Reported measurements

formula & method & hyperfine field [kOe] \\
\hline
K2FeF5(H2O) (C2/c, powder, approximate, saturation value at 0 K, for Fe, 0 K) & experiment & 520 \\
Ho3Fe5O12 (garnet, octahedral site, for Fe, 303 K) & experiment & 488 \\